| formula | linear thermal expansion coefficient [10⁻⁶/K], lab-measured |
|---|---|
| B4C (rhombohedral) | 5 |
| ZrSiO4 (I41/amd, zircon, mean, 298 to 1273 K) | 4.5 |
| LaCrO3 (average over unstated temperature range) | 9.5 |
| Kr (solid, relative to length at 0 K, 75 K) | 343 |
| CaF2 (Eu-doped scintillator) | 19.5 |
| La0.6Sr0.4Fe0.8Co0.2O3 (293 to 673 K) | 14.5 |
| SiO2 (amorphous, optical fibre) | 0.55 |
| Ti3GeC2 (along c) | 9.7 |
| ScB2 (along c, 293 to 873 K) | 7.6 |
| KY(WO4)2 (C2/c, along m) | 10.3 |
| Rh (semi-fused, 313 K) | 8.5 |
| HgS (cinnabar, along c, 298 K) | 21.2 |